Experimental results

Q: What hole mass has been measured for GaAs (average over crystal directions, 300 K)?
A: 0.5 m_e.

Q: What hole mass has been measured for InSb (heavy holes)?
A: 0.44 m_e.

Task: give the experimental result for Mg2Ge.
Answer: hole mass 0.31 m_e

Q: What hole mass has been measured for InSb (F-43m, zincblende, heavy holes, 20 K)?
A: 0.44 m_e.

Task: give the experimental result for Sb2Te3 (p-type, one type of hole, in the basal plane).
Answer: hole mass 0.2 m_e

Q: What hole mass has been measured for GaAs?
A: 0.6 m_e.

Task: give the experimental result for Si (Fd-3m, diamond, average, light holes).
Answer: hole mass 0.15 m_e

Task: give the experimental result for PbSe (average weighted mass).
Answer: hole mass 0.34 m_e

Q: What hole mass has been measured for InP?
A: 0.5 m_e.

Task: give the experimental result for GaAs (300 K).
Answer: hole mass 0.51 m_e

Task: give the experimental result for CuBr (cubic (Td), heavy holes).
Answer: hole mass 1.4 m_e

Task: give the experimental result for TlBr (polaron mass, 100 ellipsoid, at 5 K or lower, transverse, 5 K).
Answer: hole mass 0.74 m_e